Measured properties

| composition | Vickers hardness [kgf/mm²], measured |
|---|---|
| Cu6TlSe4 (sabatierite, 15 g load) | 54 |
| Pt0.901Au0.099 (annealed) | 100 |
| Fe (α) | 75 |
| I8Sn19.3Cu1.7Zn3P19.9 (Pm-3n, clathrate-I) | 371 |
| Ni3Al (polycrystal, with 0.5 at.% Hf and 500 wt ppm B, powder hot isostatically pressed at 1300 C, microhardness, 298 K) | 325 |
| Be3Al2Si6O18 (P6/mcc, beryl, average for natural beryl) | 1300 |
| WB2 | 3500 |
| Al2O3 (ceramic, sol-gel grit, microwave sintered 1400 C/45 min, density 3.94 g/cm3) | 2388 |
| Al8FeMnSi2 (film, reaction-synthesised coating on Co-Cr-Mo alloy, formed at 973 K and 1.25 kg/mm2) | 1036 |
| TaC (Fm-3m, NaCl type, microhardness, 50 g load) | 1800 |
| Ti50Be40Zr10 (amorphous, metallic glass) | 730 |
| Zr3Rh5 (annealed 15 h at 1500 C, slow-cooled) | 870 |